Experimental results

MgFe2O4 (293 K) | lab-measured | density 4.48 g/cm³
Cr1.5Fe0.2 (Pm-3m, ferchromide, calculated from cell) | lab-measured | density 6.18 g/cm³
Zr (P63/mmc, α, 298 K) | lab-measured | density 6.508 g/cm³
K3Ga3Ge6.17Sn0.83Se20 (monoclinic, calculated from the X-ray cell) | lab-measured | density 4.155 g/cm³
CaCl2(MgCl2)2(H2O)12 (tachydrite) | lab-measured | density 1.68 g/cm³
CdS (F-43m, sphalerite, 298 K) | lab-measured | density 4.835 g/cm³
Nd (P63/mmc, dhcp, 298 K) | lab-measured | density 7.016 g/cm³
CaSiO3 (Pm-3m, cubic perovskite, zero-pressure value from equation-of-state fit, 298 K) | lab-measured | density 4.258 g/cm³
Cu2S (Aem2, chalcocite, specific gravity of mineral) | lab-measured | density 5.78 g/cm³
CaCO3 (R-3c, powder, calcite, 299 K) | lab-measured | density 2.711 g/cm³
Na0.47Ca0.53Al1.53Si2.47O8 (plagioclase) | lab-measured | density 2.68 g/cm³
U2Al10Cu7 (R-3m, Th2Zn17 type) | lab-measured | density 6.99 g/cm³